When BiFeO3 (paramagnetic state, for Fe, 700 K) is measured, the quadrupole splitting is 0.42 mm/s.

When Te (Te as source, at liquid nitrogen temperature, for Te, 77 K) is measured, the quadrupole splitting is 7.2 mm/s.

When Fe8O8(OH)6SO4 (powder, maximum of distribution, poorly crystallized, for Fe, 298 K) is measured, the quadrupole splitting is 0.65 mm/s.

When Fe2O3 (hematite, magnetic sextet, printed negative; natural hematite in thermally altered shale, for Fe, 298 K) is measured, the quadrupole splitting is 0.21 mm/s.